Laboratory data

- K3C60 (Fm-3m, fcc, cryolite structure): superconducting temperature (experimental) 19.3 K